It takes 4.96 eV to lift an electron across the forbidden gap of Mg3Pb3TeP2O14. Take the forbidden gap of YP to be 1.0 eV.